Measured properties

Measurements on BiOI (P4/nmm, tetragonal) yield a density of 7.922 g/cm³. Measurements on NaH2PO4(H2O)2 (orthorhombic) yield a density of 1.91 g/cm³. By experiment, one obtains for (NH4)2MoO4 (monoclinic) a density of 2.28 g/cm³. Measurements on Na (cubic, 293 K) yield a density of 0.97 g/cm³. Measurements on CaTiO3 (Pnma, perovskite) yield a density of 4 g/cm³. By experiment, one obtains for Cu2SnS3 (monoclinic, X-ray density) a density of 4.708 g/cm³. By experiment, one obtains for LiTaO3 a density of 7.5 g/cm³. By experiment, one obtains for TlAg2Au3Sb10S10 (criddleite, synthetic, directly measured) a density of 6.86 g/cm³. By experiment, one obtains for SiO2 (P63/mmc, high tridymite, high-temperature form) a density of 2.17 g/cm³. Measurements on PdAl3 yield a density of 4.583 g/cm³. By experiment, one obtains for Ca3Fe2Si3O12 (Ia-3d, garnet, given as specific gravity) a density of 3.86 g/cm³. By experiment, one obtains for CsI (Tl-activated, about 0.1 mol%) a density of 4.5 g/cm³. Measurements on Tm (hexagonal, 298 K) yield a density of 9.32 g/cm³. Measurements on SiO2 (specific gravity) yield a density of 2.66 g/cm³. By experiment, one obtains for Li12Si7 (Pnma) a density of 1.541 g/cm³. By experiment, one obtains for Tl6PbI10 (P-62c) a density of 6.87 g/cm³. Measurements on BaFeSi4O10 (P4/ncc, gillespite) yield a density of 3.402 g/cm³. By experiment, one obtains for BaHAsO4(H2O) (orthorhombic) a density of 3.93 g/cm³. Measurements on CoS2 (Pa-3, cattierite, natural mineral, minor Ni and Fe) yield a density of 4.82 g/cm³. Measurements on K3Na(CrO4)2 (hexagonal) yield a density of 2.767 g/cm³. Measurements on Cr (initial density of shock-wave samples) yield a density of 7.1 g/cm³. By experiment, one obtains for Pb (Fm-3m, fcc, 99.94% Pb, copper-bearing, 293 K) a density of 11.34 g/cm³. By experiment, one obtains for Pt (fcc, 293 K) a density of 21.4 g/cm³. Measurements on Bi (native bismuth) yield a density of 9.8 g/cm³.